Values from experiment

compound, source, electron mass [m_e]
InSb (averaged effective mass), lab-measured, 0.0145
"Ge (cubic, longitudinal)", lab-measured, 1.64
"SiC (α, wurtzite)", lab-measured, 0.6
"BaSnO3 (film, from thermopower versus carrier density, La-doped, 298 K)", lab-measured, 0.4
GaAs (lower valley), lab-measured, 0.068
"Si (density-of-states, including 6 valleys, low temperature)", lab-measured, 1.064
"ZnSb (orthorhombic, longitudinal)", lab-measured, 0.175
"Cu2O (Pn-3m, cuprite, polaron mass, uncorrected)", lab-measured, 0.99
"GaAs (film, n-type VPE, ND 7.35e14 cm-3, cyclotron mass at 337 um, about 21 kOe, 4.2 K)", lab-measured, 0.06657
CdS (mean value), lab-measured, 0.17
"TiS2 (P-3m1, 9e+20 carriers per cm³, C6, n-type, Ti-rich, 298 K)", lab-measured, 1.5
"InSb (F-43m, zinc blende, conduction band minimum at Gamma)", lab-measured, 0.015
"GaAs (cubic, 4.2 K)", lab-measured, 0.065
PbS (longitudinal), lab-measured, 0.105
ZnSe, lab-measured, 0.134
SiC (approximate), lab-measured, 0.8
InP (band edge), lab-measured, 0.072
ZnTe (300 K), lab-measured, 0.1
"PbTe (Fm-3m, NaCl-type, longitudinal)", lab-measured, 0.185
"SnS (Pnma, orthorhombic, density-of-states)", lab-measured, 0.45
SnO2, lab-measured, 0.33
GaSb (Gamma6 band edge), lab-measured, 0.0405
"Ru2Si3 (Pbcn, orthorhombic)", lab-measured, 3.9
"CdSe (hexagonal, 298 K)", lab-measured, 0.12